Reported measurements

formula	unit cell (experimental)
Pd17Se15 (Pm-3m, polycrystal, palladseite)	a = 10.607 Å